{"formula": "Bi2Sr2CaCu2O8 (nominal parent formula)", "source": "experimental", "superconducting temperature [K]": 85}
{"formula": "YBa2Cu2.85Sn0.15O7", "source": "experimental", "superconducting temperature [K]": 90}